It takes 1.5 eV to lift an electron across the bandgap of Pb5Sb8S17. Pb3P2S8 is a semiconductor whose bandgap is about 2.4 eV. PbCO3 is known to have a bandgap of about 4.4 eV. E_g(AgPbBiSe3) = 0.48 eV.